Measured properties

## ZnCO3 (R-3c, at 589 nm, smithsonite, 97% ZnCO3, 3% (Ca,Fe)CO3, along c)
Experimental results
refractive index: 1.621

## Al (at 650 nm, 298 K)
Experimental results
refractive index: 1.47

## SiO2 (amorphous, film, at 632.8 nm, thermal oxide, bulk value reached above about 30 nm thickness)
Experimental results
refractive index: 1.465

## CrF2 (at 589 nm, greatest principal value)
Experimental results
refractive index: 1.525

## CaAl3(PO4)2(OH)5(H2O) (at 589 nm, crandallite, triclinic dimorph, least principal value)
Experimental results
refractive index: 1.602

## LiNbO3 (at 587.56 nm, grown from congruent melt, Li/Nb = 0.946, in the basal plane, 297.5 K)
Experimental results
refractive index: 2.3002

## P2O5 (at 589 nm, hexagonal, metastable phase, in the basal plane)
Experimental results
refractive index: 1.469

## Ag (film, at 950 nm, evaporated on glass, annealed or aged)
Experimental results
refractive index: 0.11

## CaFe3Si2O8(OH) (at 589 nm, ilvaite, approximate, middle principal value)
Experimental results
refractive index: 1.89

## NaCl (at 4000 nm, 293 K)
Experimental results
refractive index: 1.522

## NH4Al(SO4)2(H2O)12 (at 431 nm, alum, 288 to 294 K)
Experimental results
refractive index: 1.4692

## KCl (Fm-3m, n infinity, electronic long-wavelength limit)
Experimental results
refractive index: 1.475